Measured properties

As measured, Lu0.7Y0.3AlO3 (Pnma, perovskite, Ce-doped) is found to have a density of 7.5 g/cm³.